{"formula": "La2O3 (Ia-3, cubic, Mn2O3 type)", "source": "lab-measured", "unit cell": "a = 11.42 Å"}
{"formula": "Mg10Si3O14(OH)4 (superhydrous phase B, 300 K)", "source": "lab-measured", "unit cell": "c = 8.743 Å"}
{"formula": "HgIn2Te4 (tetragonal, chalcopyrite type)", "source": "lab-measured", "unit cell": "a = 6.21 Å"}
{"formula": "N2 (α (cubic), 21 K)", "source": "lab-measured", "unit cell": "a = 5.67 Å"}